Task: give the experimental result for CsI (300 K).
Answer: elastic constant C44 6.2 GPa

Q: What elastic constant C44 has been measured for Ag (298 K)?
A: 45 GPa.

Q: What elastic constant C44 has been measured for K (83 K)?
A: 2.6 GPa.

Task: give the experimental result for LiTaO3 (trigonal, 298 K).
Answer: elastic constant C44 94 GPa